{"formula": "Na", "source": "lab-measured", "unit cell": "a = 4.28 Å"}
{"formula": "CoO (face-centred cubic)", "source": "lab-measured", "unit cell": "a = 4.25 Å"}
{"formula": "Na2Mg(SO4)2(H2O)4 (blödite)", "source": "lab-measured", "unit cell": "a = 11.13 Å, b = 8.25 Å, c = 5.54 Å"}
{"formula": "YFe2 (Fd-3m, MgCu2 type)", "source": "lab-measured", "unit cell": "a = 7.36 Å"}
{"formula": "Fe2B (tetragonal)", "source": "lab-measured", "unit cell": "c = 4.25 Å"}
{"formula": "MgFe2O4 (Fd-3m, spinel, inverse spinel)", "source": "lab-measured", "unit cell": "a = 8.39 Å"}
{"formula": "Na2SO4 (thenardite)", "source": "lab-measured", "unit cell": "a = 9.77 Å, b = 12.31 Å, c = 5.86 Å"}
{"formula": "AgZn2InTe4 (F-43m, sphalerite)", "source": "lab-measured", "unit cell": "a = 6.25 Å"}